[lab-measured] CO2 (Pa-3, 10 K): Grüneisen parameter = 2.1
[lab-measured] YBa2Cu3O6.92 (293 K): Grüneisen parameter = 1.6